Measured properties

Al2O3 (R-3c, ceramic, corundum, 273 to 1273 K) | measured | linear thermal expansion coefficient 8.2 10⁻⁶/K
SiC (ceramic, pressureless sintered, 3.10 g/cm3) | measured | linear thermal expansion coefficient 4 10⁻⁶/K
Np (averaged over directions, 300 K) | measured | linear thermal expansion coefficient 28 10⁻⁶/K
La0.6Sr0.4Co0.2Fe0.8O3 (oxygen-deficient (O3-x)) | measured | linear thermal expansion coefficient 14 10⁻⁶/K
CrB (1273 to 2273 K) | measured | linear thermal expansion coefficient 13 10⁻⁶/K
Al2O3 (along c, 273 to 1800 K) | measured | linear thermal expansion coefficient 9.1 10⁻⁶/K
Pr2CuO4 (mean value, 293 to 1073 K) | measured | linear thermal expansion coefficient 10 10⁻⁶/K
YBa2Cu3O7 (nominal oxygen content, along c, 298 to 1200 K) | measured | linear thermal expansion coefficient 15 10⁻⁶/K
KCl (Fm-3m, NaCl type) | measured | linear thermal expansion coefficient 36 10⁻⁶/K
B4C | measured | linear thermal expansion coefficient 5.1 10⁻⁶/K
Ge (Fd-3m, diamond, 300 K) | measured | linear thermal expansion coefficient 5.7 10⁻⁶/K
CsNO3 (trigonal, below transition to cubic, along c) | measured | linear thermal expansion coefficient 71 10⁻⁶/K
BaZr0.85Y0.15O3 (perovskite, oxygen-deficient (O3-delta), dry Ar, 303 to 1273 K) | measured | linear thermal expansion coefficient 9.2 10⁻⁶/K
Ni (mean coefficient, 273 to 373 K) | measured | linear thermal expansion coefficient 13 10⁻⁶/K
W (commercially pure, 298 K) | measured | linear thermal expansion coefficient 4.5 10⁻⁶/K
MoSi2 (298 to 773 K) | measured | linear thermal expansion coefficient 7.8 10⁻⁶/K
Bi2Pt (α, 400 K) | measured | linear thermal expansion coefficient 12 10⁻⁶/K
CaF2 (Fm-3m, fluorite) | measured | linear thermal expansion coefficient 18 10⁻⁶/K
Mg (99.8% Mg, 293 K) | measured | linear thermal expansion coefficient 25 10⁻⁶/K
W (filament) | measured | linear thermal expansion coefficient 4.5 10⁻⁶/K
Ca6Th4(SiO4)6O2 (along a, 873 K) | measured | linear thermal expansion coefficient 11 10⁻⁶/K
Mo (purity 99.5-99.95%, 90.7 K) | measured | linear thermal expansion coefficient 2.6 10⁻⁶/K
Cu (polycrystal, oxygen-free C10100 grade) | measured | linear thermal expansion coefficient 17 10⁻⁶/K
Cu (commercial-purity copper, 293 to 473 K) | measured | linear thermal expansion coefficient 17 10⁻⁶/K